The valence and conduction bands of Cu₂S (chalcocite) are separated by about 1.2 eV.

The conduction band of LaOCuSe lies around 2.8 eV above its valence band.

Another example is CuTeCl, with a bandgap of 1.4 eV.

Cu₃Pt is a metallic conductor, and has no bandgap.

Eg(CuGaTe₂) = 1.23 eV.

For CeCu₂Ge₂, the bandgap is zero.